Measured properties

- Na2Se (Fm-3m, CaF2 type): melting point (experimental) 900 °C
- Cu5InGe2Se8: melting point (experimental) 805 °C